Experimental results

[measured] CaSO4(H2O)2 (gypsum, longer of two O-H bonds in water molecule, for O-H): bond length = 0.959 Å
[measured] Mn (I-43m, α, shortest, Mn(4)-Mn(4), for Mn-Mn, 293 K): bond length = 2.258 Å
[measured] CoP (orthorhombic, for Co-P): bond length = 2.3 Å
[measured] Sm3Fe5O12 (Ia-3d, garnet, tetrahedral site, for Fe-O): bond length = 1.875 Å
[measured] KBr (for K-Br): bond length = 3.28 Å
[measured] Al(OH)3 (gibbsite, mean over the six bonds of site Al1, for Al-O): bond length = 1.902 Å
[measured] (XeF2)(XeF4) (P21/c, in the XeF4 molecule, longer bond, for Xe-F): bond length = 1.972 Å
[measured] In2O3 (R-3c, Al2O3 type (corundum), mean distance, six-coordinate metal, for In-O): bond length = 2.16 Å
[measured] (N2H5)3CrF6 (average, for Cr-F): bond length = 1.905 Å
[measured] KAl3Si3O10(OH)2 (muscovite, average, for K-O): bond length = 2.93 Å
[measured] In3.3Mo15Se19 (P63/m, In3Mo15Se19 type, shortest Mo-Mo, within Mo3 triangle of Mo9 cluster, for Mo-Mo): bond length = 2.655 Å
[measured] K2SeO4 (Pnma, Se-O(2), corrected for thermal motion, for Se-O): bond length = 1.644 Å
[measured] K2Sr(Pt(CN)4)2(H2O)2 (Pt-Pt spacing along chain, for Pt-Pt): bond length = 3.21 Å
[measured] Bi0.34Ca2.66Fe3.67V1.33O12 (Ia-3d, garnet, octahedral Fe site, for Fe-O): bond length = 2.048 Å
[measured] LiNi0.85Co0.15O2 (R-3m, 3a site, average over mixed cations, for Ni-O): bond length = 1.9743 Å
[measured] BaIrO2.96 (C2/m, 9R, distorted BaRuO3 type, monoclinic, shortest Ir-O bond, Ir3-O1 site, for Ir-O): bond length = 1.91 Å
[measured] AgI (zincblende or wurtzite form, not distinguished, for Ag-I): bond length = 2.8 Å
[measured] AsS (realgar, average over 4 As sites, for As-As): bond length = 2.56 Å
[measured] RbBr (Fm-3m, rocksalt, for Rb-Br, 293 K): bond length = 3.445 Å
[measured] I (Cmce, A11, for I-I): bond length = 2.69 Å
[measured] Fe3Al (Fm-3m, D0_3, for Fe-Al): bond length = 2.508 Å
[measured] UAu3Ni2 (F-43m, polycrystal, AuBe5 type, site-disordered sample, for U-Ni): bond length = 2.95 Å
[measured] Cs2CrO4 (Pnma, for Cr-O): bond length = 1.657 Å
[measured] SeO2 (to bridging oxygen, for Se-O): bond length = 1.78 Å